composition & method & bond length [Å] \\
\hline
HgI2 (Cmc21, yellow, HgBr2 type, orthorhombic, for Hg-I) & experiment & 2.615 \\
BaNiO2 (Cmcm, for Ni-O) & experiment & 2.01 \\
Al2SiO5 (Pnma, sillimanite, mean over six-coordinated Al1 site, for Al-O) & experiment & 1.912 \\
CaSO4 (Cmcm, anhydrite, mean of eight, for Ca-O) & experiment & 2.471 \\
CaSi (Cmcm, CrB type, for Si-Si) & experiment & 2.45 \\
CuSO4(H2O)5 (water 1, H1, for O-H) & experiment & 0.97 \\
K2Mg(SO4)2(H2O)6 (picromerite, mean of 7 K-O, for K-O) & experiment & 2.94 \\
BeP2 (for Be-P) & experiment & 2.18 \\
Tl2TiF6 (for Ti-F) & experiment & 1.91 \\
NH4F (P63mc, wurtzite, for N-H) & experiment & 1.04 \\
SiO2 (cristobalite, for Si-O) & experiment & 1.61 \\
Ca7(SiO4)3(OH)2 (chegemite, average over silicate tetrahedra, for Si-O) & experiment & 1.64 \\
Be (cph, for Be-Be) & experiment & 2.24 \\
BeH2 (tetrahedral metal coordination, for Be-H) & experiment & 1.45 \\
OsS2 (Pa-3, pyrite, for Os-S) & experiment & 2.34 \\
La0.7Ba0.291Ca0.009MnO3 (R-3c, polycrystal, rhombohedral perovskite, mean Mn-O distance, for Mn-O) & experiment & 1.9634 \\
Cd2V2O7 (C2/m, terminal O, for V-O) & experiment & 1.712 \\
S (S18, for S-S) & experiment & 2.059 \\
CuTe2Cl (P21/c, CuTe2Cl type, longer of two bonds in Te chain, for Te-Te) & experiment & 2.792 \\
BP (F-43m, sphalerite (B3), for B-P) & experiment & 1.965 \\
Ca0.667Er0.333S1.1665 (Fm-3m, powder, NaCl type, mean cation-S distance, cation vacancies, prepared at 1200 C, for (Ca,Er)-S) & experiment & 2.82 \\
PdCl2 (orthorhombic high-temperature modification, for Pd-Cl) & experiment & 2.31 \\
Co5Ge2.2Nd6 (P-6m2, between partially occupied Ge sites, for Ge-Ge) & experiment & 2.709 \\
Nd0.5Ca0.2Sr0.3MnO3 (Pnma, powder, orthorhombic perovskite, for Mn-O, 298 K) & experiment & 1.949 \\
K2PbCu(NO2)6 (γ, short axial bonds of compressed CuN6 octahedron, for Cu-N) & experiment & 2.05 \\
PbBr2 (shortest of several unequal bonds, for Pb-Br) & experiment & 2.967 \\
ErGa4Ti2 (I4/mmm, powder, YbMo2Al4 type, for Er-Ga) & experiment & 2.84 \\
Na3B3O5(OH)2 (shortest of five distinct B-O distances, symmetry-averaged, for B-O) & experiment & 1.326 \\
Cu16Mg6Si7 (Fm-3m, Th6Mn23 type, for Mg-Cu) & experiment & 2.78 \\
KBrF4 (square planar BrF4 group, for Br-F) & experiment & 1.88 \\
MnTe (P63/mmc, NiAs type, for Mn-Te) & experiment & 2.93 \\
Ag2H2P2O7 (symmetrical hydrogen bond, first of two, for O-H) & experiment & 1.226 \\